Task: give the experimental result for Cu (average of many determinations).
Answer: work function 4.4 eV

Task: give the experimental result for La0.67Sr0.33MnO3.
Answer: work function 4.96 eV

Q: What work function has been measured for Re?
A: 4.74 eV.

Task: give the experimental result for Pb (fcc).
Answer: work function 4.3 eV

Task: give the experimental result for Si ((111) face, cleaved surface, Fermi level pinned by surface states).
Answer: work function 4.85 eV

Task: give the experimental result for TiB2 (Richardson constant A = 35 A/cm2/K2).
Answer: work function 3.95 eV

Q: What work function has been measured for Pt (Fm-3m, (111) face, fcc)?
A: 6.08 eV.

Q: What work function has been measured for LaB6 (polycrystal, at 873 and 1473 K, 100% dense)?
A: 2.6 eV.

Q: What work function has been measured for K (polycrystal)?
A: 2.24 eV.

Q: What work function has been measured for W (Richardson fit, A = 60.2 A/cm2/K2)?
A: 4.5155 eV.

Task: give the experimental result for U (Cmcm, α).
Answer: work function 3.47 eV

Q: What work function has been measured for Au (Fm-3m, (110) face, fcc)?
A: 5.2 eV.

Q: What work function has been measured for SiC (effective Richardson value)?
A: 3.5 eV.

Task: give the experimental result for Ta2O5.
Answer: work function 4.65 eV

Task: give the experimental result for Ru (polycrystal, preferred literature value).
Answer: work function 4.8 eV

Task: give the experimental result for CeB6 (thermionic).
Answer: work function 2.6 eV

Q: What work function has been measured for Ta (capacitor top electrode material)?
A: 4.25 eV.

Task: give the experimental result for Ag2S.
Answer: work function 4.3 eV

Task: give the experimental result for ZrO2 (apparent, from Richardson plot, 1400 to 1700 K).
Answer: work function 4.11 eV

Task: give the experimental result for Mg (polycrystal).
Answer: work function 3.64 eV

Task: give the experimental result for Sm2O3 (apparent (Richardson) work function).
Answer: work function 2.98 eV

Q: What work function has been measured for LaB6 ((100) face, approximate value)?
A: 2.5 eV.

Task: give the experimental result for Na (Im-3m, bcc).
Answer: work function 2.75 eV

Task: give the experimental result for C (monolayer, graphene).
Answer: work function 4.5 eV

Q: What work function has been measured for SrB6 (cubic, effective thermionic (Richardson) work function)?
A: 2.67 eV.

Q: What work function has been measured for BaO?
A: 0.99 eV.

Q: What work function has been measured for Bi2Te3?
A: 5.3 eV.

Q: What work function has been measured for Cu (polycrystal)?
A: 4.46 eV.

Task: give the experimental result for BeO (P63mc, wurtzite).
Answer: work function 3.8 eV

Task: give the experimental result for Re ((11-20) face, clean surface).
Answer: work function 5.08 eV

Task: give the experimental result for V (Im-3m, bcc, thermal work function).
Answer: work function 4.09 eV

Task: give the experimental result for K (average over faces).
Answer: work function 2.26 eV